BN (P63mc, hexagonal, for B-N) | measured | bond length 1.45 Å
(NSCl)3 (shorter of two S-Cl bonds, for S-Cl) | measured | bond length 2.084 Å
ErGa4Ti2 (I4/mmm, powder, YbMo2Al4 type, for Ti-Ga) | measured | bond length 2.78 Å
S3N2O2 (central S to N, within molecule, for S-N) | measured | bond length 1.69 Å
Xe (solid, for Xe-Xe) | measured | bond length 4.35 Å
Th2CrN3 (Immm, U2CrN3 type, for Cr-N) | measured | bond length 1.933 Å
NaNiHP2O7 (shortest P-O distance, for P-O) | measured | bond length 1.497 Å
CeFe4Sb12 (skutterudite, for Ce-Sb) | measured | bond length 3.39 Å
SnS (Pnma, GeS type, for Sn-S) | measured | bond length 2.62 Å
PrSr2Mn2O7 (polycrystal, in-plane Mn-O(3), for Mn-O, 298 K) | measured | bond length 1.926 Å
NiH (for Ni-H) | measured | bond length 1.86 Å
InAs (four-coordinate structure, for In-As) | measured | bond length 2.62 Å
KH2PO4 (Fdd2, orthorhombic ferroelectric, oxygen without close hydrogen, for P-O, 77 K) | measured | bond length 1.511 Å
SbCl3 (three closer neighbours, for Sb-Cl) | measured | bond length 2.36 Å
Y3Fe5O12 (Ia-3d, garnet, tetrahedral Fe (24d), for Fe-O) | measured | bond length 1.88 Å
(NH4)2MnF5 (equatorial F, medium bond, for Mn-F) | measured | bond length 1.842 Å
Bi4Cu4S9 (Pnma, mean of three short bonds per Bi, for Bi-S) | measured | bond length 2.72 Å
MgTe (for Mg-Te) | measured | bond length 2.75 Å
La0.7Ca0.3MnO3 (La-O2 bond, for La-O) | measured | bond length 2.471 Å
Na2CO3 (α, for Na-O) | measured | bond length 2.441 Å
Sn2S3 (ottemannite, Sn4+ site, shortest distance, for Sn-S) | measured | bond length 2.497 Å
Cr2Te3 (P-31c, trigonal Cr2S3 type, Cr(2) site, shortest Cr-Te, for Cr-Te, 300 K) | measured | bond length 2.7 Å
Cu2OCl2 (Fddd, melanothallite, for Cu-O) | measured | bond length 1.943 Å
NaAlSi3O8 (P-1, low albite, mean over T2(0) tetrahedron, for Si-O) | measured | bond length 1.614 Å
Cd2Ge7O16 (P-4b2, mean, 6-coordinated Cd, for Cd-O) | measured | bond length 2.36 Å
Ag3In2Mo15Se19 (R-3c, In2Mo15Se19 type, shortest Mo-Mo, within Mo3 triangle of Mo9 cluster, for Mo-Mo) | measured | bond length 2.645 Å
Tb (to 6 neighbours in adjacent layers, for Tb-Tb, 298 K) | measured | bond length 3.528 Å
Pu (Im-3m, ε, high-temperature phase, for Pu-Pu) | measured | bond length 3.15 Å
Hf2S (anti-2H NbS2 type, shortest Hf-Hf, between adjoining layers, for Hf-Hf) | measured | bond length 3.06 Å
Nd (to 6 neighbours in adjacent layers, for Nd-Nd, 298 K) | measured | bond length 3.627 Å
TaFeTe4 (C2/m, α, for Fe-Te, 85 K) | measured | bond length 2.609 Å
SrCr2O7 (P42/nmc, Cr(2), terminal O, trans to bridging O, for Cr-O) | measured | bond length 1.6 Å